- ZnO (P63mc, wurtzite, n-type, Hall, 300 K): electron mobility (measured) 200 cm²/(V s)
- Ge0.07GaN (film, 5.5e+19 carriers per cm³, n-type, polycrystalline, sputtered at 150 W, Hall, 298 K): electron mobility (measured) 4 cm²/(V s)
- SiC (P63mc, 1e+17 carriers per cm³, 4H, n-type): electron mobility (measured) 500 cm²/(V s)
- Al0.12Ga0.88N (film, 1e+16 carriers per cm³, approximate value, unintentionally doped n-type, Hall): electron mobility (measured) 100 cm²/(V s)
- SnS2 (n-type, vapor transport, as grown, sulfur-deficient, 298 K): electron mobility (measured) 26 cm²/(V s)
- Ga2O3 (film, β, homoepitaxial MOCVD film, 298 K): electron mobility (measured) 176 cm²/(V s)
- GaAs (zincblende, drift, 300 K): electron mobility (measured) 8800 cm²/(V s)
- GaAs (semi-insulating, O-doped, Hall, 420 K): electron mobility (measured) 4100 cm²/(V s)